Reported measurements

Si (amorphous, film, hydrogenated a-Si:H, p-type boron-doped, 2.0% dopant gas, Tauc extrapolation) by measurement -> optical gap 1.74 eV
Ag2In2GeSe6 (at fixed absorption level 300 cm-1, optical transmission, 300 K) by measurement -> optical gap 1.55 eV